Measured properties

Researchers measured HfC and found that its thermal conductivity is 30 W/(m K).
Researchers measured Sn0.97Na0.03Se (polycrystal, p-type, perpendicular to pressing direction, 773 K) and found that its thermal conductivity is 0.5 W/(m K).
Researchers measured Lu (along c, 80 K) and found that its thermal conductivity is 29 W/(m K).
Researchers measured BeO (473 K) and found that its thermal conductivity is 150 W/(m K).
Researchers measured Pb (600 K) and found that its thermal conductivity is 31.2 W/(m K).
Researchers measured AlN (P63mc, wurtzite) and found that its thermal conductivity is 260 W/(m K).
Researchers measured ThO2 (sample density 9110 kg/m3, 2000 K) and found that its thermal conductivity is 2.5 W/(m K).
Researchers measured ZnO (P63mc, wurtzite, undoped, approximate value, 1273 K) and found that its thermal conductivity is 5 W/(m K).